| composition | reflectance [%], experimental |
|---|---|
| W (at 2500 nm, polished, near-normal incidence (10 deg), in vacuum, 2067 K) | 82.3 |
| Ag2Te (at 460 nm, hessite, Rg, higher principal reflectance) | 40.7 |